Experimental results

- Mn2RuGa (F-43m, film, C1b, film on MgO): resistivity (measured) 280 μΩ cm
- Rh (conductivity, rounded to integer): resistivity (measured) 4.35 μΩ cm